According to lab measurements, GaAs (for Fe) has a diffusion prefactor D0 of 0.12 cm²/s.